Laboratory data

When ReOF4 (for Re, 198 K) is measured, the effective paramagnetic moment is 1.29 μB.
Researchers measured K3FeO2 (for Fe) and found that its effective paramagnetic moment is 3.6 μB.
When Al6Mn (orthorhombic, for Mn) is measured, the effective paramagnetic moment is 0.56 μB.
Researchers measured TbTe (Fm-3m, NaCl type, for Tb) and found that its effective paramagnetic moment is 9.57 μB.
When MnS (α, for Mn) is measured, the effective paramagnetic moment is 5.6 μB.
Researchers measured NdS2 (for Nd, 298 K) and found that its effective paramagnetic moment is 3.49 μB.
When K2VCl6 (for V, 77 K) is measured, the effective paramagnetic moment is 1.42 μB.
Researchers measured UGe2 (high-temperature Curie-Weiss fit, for U) and found that its effective paramagnetic moment is 2.7 μB.
Researchers measured Tb0.8Dy0.2Al2 (average over both rare earths) and found that its effective paramagnetic moment is 9.96 μB.
When CuBr2 (Curie-Weiss fit above about 250 K, for Cu) is measured, the effective paramagnetic moment is 1.91 μB.
Researchers measured NiS2 (Pa-3, vaesite, fit to data up to about 1000 K, for Ni) and found that its effective paramagnetic moment is 3.19 μB.
When Ti(H2O)6Cl3 (for Ti, 300 K) is measured, the effective paramagnetic moment is 1.79 μB.